Q: What density has been measured for Mg3(BO3)2 (Pnnm, kotoite, calculated from cell)?
A: 3.09 g/cm³.

Task: give the experimental result for Ni3Se4 (C2/m, wilkmanite, X-ray density).
Answer: density 6.96 g/cm³

Task: give the experimental result for Ni6Fe2(CO3)(OH)16(H2O)4 (reevesite, measured specific gravity).
Answer: density 2.87 g/cm³

Task: give the experimental result for SmS (Fm-3m, powder, NaCl type, 301 K).
Answer: density 5.717 g/cm³

Q: What density has been measured for Ni (listed as specific gravity)?
A: 8.9 g/cm³.

Q: What density has been measured for NiO (bunsenite, 298 K)?
A: 6.828 g/cm³.

Q: What density has been measured for Li3Na3(AlF6)2?
A: 2.774 g/cm³.

Task: give the experimental result for Be (α).
Answer: density 1.85 g/cm³